compound, source, standard entropy [J/(mol K)]
SrCl2 (298 K), lab-measured, 117.2
Mg(OH)Cl (298 K), lab-measured, 82.84
"Al2SiO4F2 (topaz, 298.15 K)", lab-measured, 105.4
NbO2 (298 K), lab-measured, 54.5
"SnI4 (cubic, 298 K)", lab-measured, 270.3
KBr (298.15 K), lab-measured, 96.7
CeO2 (298 K), lab-measured, 62.3
"Y2O3 (Sc2O3 type, 298 K)", lab-measured, 99.2
KF (cubic), lab-measured, 67
V2C (298 K), lab-measured, 59.83
"UO2F2 (international joules, from measured heat capacity, 298.16 K)", lab-measured, 135.6
"UO3(H2O)2 (powder, 298.15 K)", lab-measured, 188.54
Ni (298 K), lab-measured, 29.8
CaFe2O4 (298 K), lab-measured, 145.18
LaF3, lab-measured, 107
"Mg2SiO4 (Pnma, forsterite, assessed for consistency with phase equilibria, 298 K)", lab-measured, 94.01